As measured, Na3FeF6 (monoclinic) is found to have a unit cell of a = 5.513 Å, b = 5.728 Å, c = 7.964 Å. Ru2Ge3 (orthorhombic) was studied experimentally, and its unit cell equals a = 11.436 Å, b = 9.238 Å, c = 5.716 Å. As measured, La0.6Ba0.4Fe0.1Mn0.9O3 (R-3c, powder, rhombohedral perovskite) is found to have a unit cell of a = 5.532 Å, c = 13.555 Å. YAl3(BO3)4 (Yb-doped) was studied experimentally, and its unit cell equals a = 9.295 Å, c = 7.243 Å. Y2Fe17N2.5 (P63/mmc, Th2Ni17 type) was studied experimentally, and its unit cell equals a = 8.65 Å, c = 8.44 Å. As measured, Pu (δ′, body-centred tetragonal, 738 K) is found to have a unit cell of a = 3.327 Å, c = 4.482 Å. SmNi4B (P6/mmm, 298 K) was studied experimentally, and its unit cell equals a = 5.029 Å. NbC0.87 (δ (fcc carbide)) was studied experimentally, and its unit cell equals a = 4.465 Å.